Reported measurements

Q: What ordered moment has been measured for Ba5Co5ClO13 (10H, tetrahedral Co4+ site, for Co)?
A: 2.3 μB.

Q: What ordered moment has been measured for UAs (for U)?
A: 2.2 μB.